Te (trigonal) by measurement -> standard entropy 50 J/(mol K)
MnO (298 K) by measurement -> standard entropy 59.746 J/(mol K)
Np (298.15 K) by measurement -> standard entropy 50.46 J/(mol K)
SiC (298 K) by measurement -> standard entropy 16.485 J/(mol K)
TaC (298 K) by measurement -> standard entropy 42.4 J/(mol K)
Co3O4 (cubic, 298 K) by measurement -> standard entropy 109.3 J/(mol K)
Zn2TiO4 (Fd-3m, spinel, 298 K) by measurement -> standard entropy 137 J/(mol K)
K2CO3(H2O)1.5 by measurement -> standard entropy 203 J/(mol K)
Ca6Si6O17(OH)2 (298 K) by measurement -> standard entropy 507.5 J/(mol K)
MgSiO3 (Pbca, 298 K) by measurement -> standard entropy 66.17 J/(mol K)
TiO2 (298 K) by measurement -> standard entropy 50.3 J/(mol K)
CaMg2 (hexagonal, 298 K) by measurement -> standard entropy 102.6 J/(mol K)
SrH2 by measurement -> standard entropy 50 J/(mol K)
Si (diamond, 298 K) by measurement -> standard entropy 18.8 J/(mol K)
MgO (Fm-3m, periclase, 298 K) by measurement -> standard entropy 26.9 J/(mol K)
FeTe2 (298 K) by measurement -> standard entropy 100.3 J/(mol K)
CuI (F-43m, zincblende) by measurement -> standard entropy 96.6 J/(mol K)
Ba(IO3)2 (298 K) by measurement -> standard entropy 249 J/(mol K)
AlP (F-43m, zincblende, 298.15 K) by measurement -> standard entropy 47.3 J/(mol K)
Np (orthorhombic, 298 K) by measurement -> standard entropy 50 J/(mol K)
CaF2 (fluorite, 298 K) by measurement -> standard entropy 68.83 J/(mol K)
PbSe (298.15 K) by measurement -> standard entropy 105 J/(mol K)
V3Si (298 K) by measurement -> standard entropy 101.46 J/(mol K)
Li2S (cubic, 298 K) by measurement -> standard entropy 60.7 J/(mol K)
Na2CrO4 (298 K) by measurement -> standard entropy 176.61 J/(mol K)
ZrTiO4 (298 K) by measurement -> standard entropy 116.7 J/(mol K)
Co(OH)2 (298 K) by measurement -> standard entropy 80 J/(mol K)
Fe2P (298 K) by measurement -> standard entropy 72.4 J/(mol K)
Ca (α, fcc, 298 K) by measurement -> standard entropy 41.6 J/(mol K)
TeI4 (298.15 K) by measurement -> standard entropy 272.4 J/(mol K)
NiSi (298 K) by measurement -> standard entropy 44.4 J/(mol K)
PuO2 (Fm-3m, fluorite, 298 K) by measurement -> standard entropy 68.37 J/(mol K)